Laboratory data

Researchers measured BrF2SbF6 (orthorhombic, terminal F in cation, for Br-F) and found that its bond length is 1.69 Å.
Researchers measured CuCrO4 (Cmcm, longer of two distances, for Cr-O) and found that its bond length is 1.68 Å.
Researchers measured (H3O(H2O)3)2Tc6Br11 (P21/c, terminal Br, for Tc-Br) and found that its bond length is 2.55 Å.
When PbTiO3 (cubic perovskite, high-temperature form above 490 C, for Pb-O) is measured, the bond length is 2.8 Å.
When (NH4)2MoO3F2 (P212121, orthorhombic, shortest Mo-O, in cis-MoO2F2 unit, for Mo-O) is measured, the bond length is 1.84 Å.
Researchers measured SnF2 (mean of three-coordinate Sn bonds, for Sn-F) and found that its bond length is 2.14 Å.
Researchers measured K2W2O7 (P21/c, shortest bond in distorted octahedron, for W-O) and found that its bond length is 1.75 Å.
When CdS (zincblende or wurtzite, for Cd-S) is measured, the bond length is 2.52 Å.
Researchers measured V3O5 (P2/c, low-temperature monoclinic, V(12)-O(22), first of three, for V-O, 298 K) and found that its bond length is 1.9756 Å.
When Mg2NF (I41/amd, powder, tetragonal, for Mg-N) is measured, the bond length is 2.121 Å.
Researchers measured MnP4 (P-1, 6L triclinic, average, P atoms with two P neighbours, for P-P) and found that its bond length is 2.221 Å.
Researchers measured Zn2P2O7 (C2/c, α, to bridging oxygen, second (staggered) anion, for P-O, 298 K) and found that its bond length is 1.57 Å.
Researchers measured Fe2Si2O6 (P21/c, primitive clinopyroxene (clinoferrosilite), mean of 6, M2 site, for Fe-O) and found that its bond length is 2.224 Å.
Researchers measured Th(NO3)4(H2O)5 (water-nitrate bond with O...O 2.95 A, angle 148 deg, for O-H) and found that its bond length is 0.98 Å.
Researchers measured BaHCr2PO10(H2O) (Cr(2), O bridging to P, for Cr-O) and found that its bond length is 1.828 Å.
When Cd (P63/mmc, hcp, for Cd-Cd) is measured, the bond length is 2.96 Å.